Experimental results

| formula | core-level binding energy [eV], experimental |
|---|---|
| Cr (film, 2p3/2, metallic Cr layer in sputtered chromium carbide coating, from peak fit, for Cr) | 574.2 |
| LiNbO3 (Mo 3d5/2, Mo6+ dopant; 0.5 mol% Mo, 7.2 mol% Zn codoped, for Mo) | 233.5 |
| Sc (2s, relative to Fermi level, for Sc) | 498 |
| K (3p, relative to Fermi level, for K) | 18.3 |
| SnO (3d5/2, for Sn) | 486.5 |
| Ir (5p3/2, for Ir) | 48 |
| Al2O3 (1s, for O) | 531.4 |
| Al2O3 (Al 2p, for Al) | 74.2 |